Laboratory data

## UAl4 (body-centered orthorhombic, for Al-Al)
Measured results
bond length: 2.57 Å

## FeAs2 (loellingite, for As-As, 298 K)
Measured results
bond length: 2.492 Å

## AuCl3 (monoclinic, bridging Cl, for Au-Cl)
Measured results
bond length: 2.33 Å

## GaCl2 (Ga(III)-Cl in GaCl4 tetrahedron, for Ga-Cl)
Measured results
bond length: 2.18 Å

## Rb (for Rb-Rb, 293 K)
Measured results
bond length: 4.95 Å

## Eu6Br(BO3)4 (P63mc, shortest, Eu1-Br, for Eu-Br)
Measured results
bond length: 3.316 Å

## Th(NO3)4(H2O)5 (Fdd2, orthorhombic, shortest Th-O, to water oxygen O(1), for Th-O)
Measured results
bond length: 2.438 Å

## Al (Fm-3m, fcc, for Al-Al, 293 K)
Measured results
bond length: 2.862 Å

## FeSiO3 (Pbca, orthoferrosilite, mean over M1 octahedron, for Fe-O)
Measured results
bond length: 2.135 Å

## Ca2P2O7(H2O)2 (mean over all PO4 tetrahedra, for P-O)
Measured results
bond length: 1.544 Å

## Zn(NO3)2(H2O)4 (P21/c, N(2)-O(4) in nitrate group, for N-O)
Measured results
bond length: 1.28 Å

## K2Mo8O16 (Mo(1)-Mo(2), distorted clusters, for Mo-Mo)
Measured results
bond length: 2.837 Å

## TlBr (Fm-3m, NaCl type (B1), for Tl-Br)
Measured results
bond length: 3.297 Å

## MnGeO3 (Pbca, orthopyroxene (enstatite type), mean distance, for Mn-O)
Measured results
bond length: 2.21 Å

## U2N2Se (P-3m1, Ce2O2S type, for U-N, 300 K)
Measured results
bond length: 2.25 Å

## Rb2SnI6 (for Sn-I)
Measured results
bond length: 2.84 Å